Experiment gives ZnO (film, N-doped, sputtered in Ar:O2:N2, as-deposited, ellipsometry) an optical gap of 3.2 eV.

Experiments find that GaInO3 (film, 1.9e+20 carriers per cm³, degenerate n-type) has an optical gap of 3.3 eV.

Experiments find that ZnO (P63mc, film, wurtzite, doped with 2 at.% Al, sputtered at 275 C, optical transmittance and reflectance) has an optical gap of 3.4 eV.

Experiments find that PbBi2Nb2O9 (Cmc21, Aurivillius perovskite, orthorhombic, UV-Vis diffuse reflectance) has an optical gap of 2.9 eV.

Experiment gives SnS (film, orthorhombic, chemical bath deposited, lowest bath temperature) an optical gap of 1.4 eV.

Experiment gives Ag2In2GeS6 (at fixed absorption level 300 cm-1, optical transmission, 300 K) an optical gap of 2.0 eV.

Experiments find that TiO2 (powder, anatase, undoped, sol-gel, calcined at 400 C, from absorption edge, UV-vis diffuse reflectance, 298 K) has an optical gap of 3.2 eV.

Experiments find that Sr0.895La0.07TiO3 (from absorption edge, steepest-slope extrapolation, UV-Vis diffuse reflectance) has an optical gap of 3.3 eV.

Experiment gives GaAs (F-43m, zincblende, 297 K) an optical gap of 1.4 eV.

Experiment gives (Al0.4Ga0.6)2O3 (film, ε, direct gap assumed, mist-CVD film) an optical gap of 5.9 eV.

Experiment gives Cd0.75Hg0.25Te (film, electrodeposited, annealed at 300 C, optical absorption) an optical gap of 1.0 eV.

Experiments find that Sb2S3 (film, after laser-induced crystallization, optical absorption) has an optical gap of 1.9 eV.

Experiments find that As2Te3 (amorphous, film, optical absorption, 298 K) has an optical gap of 0.8 eV.

Experiments find that GeS (orthorhombic, indirect allowed fit (square-root law), optical absorption) has an optical gap of 1.6 eV.

Experiments find that Rb2BaCu8Te10 has an optical gap of 0.3 eV.

Experiments find that Na0.5Bi0.5TiO3 (ceramic, direct-gap Tauc plot, UV-visible Tauc plot) has an optical gap of 3.0 eV.

Experiment gives C (amorphous, film, laser-ablated diamond-like carbon, 0.02 H per C, from eps_i^0.5 plot, lower than usual Tauc gap, ellipsometry) an optical gap of 0.4 eV.

Experiments find that As21(Se2Te)13 (amorphous, photon energy where absorption coefficient is about 8 cm-1, optical transmission, 298 K) has an optical gap of 1.0 eV.

Experiment gives In2Te3 (optical measurements) an optical gap of 1.1 eV.

Experiments find that As40Se60Ag1 (amorphous, photon energy where absorption coefficient is about 8 cm-1, optical transmission, 298 K) has an optical gap of 1.4 eV.

Experiment gives ZnS (film, direct, mixed cubic and hexagonal phases) an optical gap of 3.6 eV.

Experiments find that WO3 (amorphous, film, electrodeposited, shortest deposition time (thinnest film), optical absorption) has an optical gap of 3.4 eV.

Experiment gives ZnS (powder, hydrothermal photocatalyst) an optical gap of 3.7 eV.

Experiment gives As2Se3 (amorphous, Tauc extrapolation, optical absorption, 298 K) an optical gap of 1.8 eV.